Reported measurements

[experimental] Ir3Ge7 (Im-3m, D8f): unit cell = a = 8.735 Å
[experimental] Zn3(AsO4)2(H2O)8 (köttigite): unit cell = a = 10.24 Å, b = 13.405 Å, c = 4.757 Å